Values from experiment

Measurements on Zn (hcp, 293 K) yield a heat capacity of 25 J/(mol K).
Measurements on Na (273 K) yield a heat capacity of 27.82 J/(mol K).
Measurements on P (P4, 298 K) yield a heat capacity of 23.8 J/(mol K).
By experiment, one obtains for B2O3 (amorphous, 298.15 K) a heat capacity of 62.05 J/(mol K).
Measurements on Nb (298 K) yield a heat capacity of 24.61 J/(mol K).
By experiment, one obtains for KBr (298 K) a heat capacity of 52.51 J/(mol K).
By experiment, one obtains for NaCl (Fm-3m, rock salt, 286 to 318 K) a heat capacity of 53.6 J/(mol K).
By experiment, one obtains for Ir (273 K) a heat capacity of 24.8 J/(mol K).
Measurements on SiO2 (amorphous, 273 K) yield a heat capacity of 41.7 J/(mol K).
By experiment, one obtains for Ag (99.9% purity, 293 K) a heat capacity of 25.2 J/(mol K).
By experiment, one obtains for Al2O3 (298 K) a heat capacity of 78.5 J/(mol K).
By experiment, one obtains for Sr2SiO4 (298 K) a heat capacity of 134.3 J/(mol K).